Experimental results

Researchers measured Bi2Sr2CaCu2O8 (Bi-2212, tetragonal, oxygen content slightly off stoichiometric) and found that its unit cell is a = 5.4 Å, c = 30.89 Å.